Laboratory data

compound	density (measured) [g/cm³]
Mg3Al2Si3O12 (pyrope, garnet, 296 K)	3.564
Zr0.92Y0.16O2.08 (Fm-3m, fluorite)	6.01
SiO2 (coesite)	2.91
K3Fe10S14 (I4/mmm, bartonite, measured specific gravity)	3.305
TlBiTe2 (R-3m, rhombohedral)	8.06
Al2O3 (film)	3.6
KAlSi3O8 (orthoclase, specific gravity, natural gem)	2.56
(NH4)3Dy(SO3)3(H2O) (β)	2.6
Rh50Al46Cu4 (Pm-3m, CsCl-type B2)	8.4
Pb2I2O(H2O) (orthorhombic, 293 K)	6.83
Ta2O5 (α)	8.2
VCl2 (293 K)	3.09